AgBiS2 (reflectivity) by measurement -> optical gap 0.9 eV
In2S3 (film, β, Sn-doped, Sn:In molar ratio 0.75%, direct-gap Tauc fit, Tauc plot) by measurement -> optical gap 2.78 eV
Cr2O3 (powder, made by calcining MIL-101(Cr) in air at 500 C, UV-vis absorption) by measurement -> optical gap 2.7 eV
Si (amorphous, film, hydrogenated amorphous silicon (a-Si:H), approximate, Tauc plot) by measurement -> optical gap 1.75 eV